composition	Vickers hardness (experimental) [kgf/mm²]
Er (polycrystal, approximate, evaluated value, 298 K)	70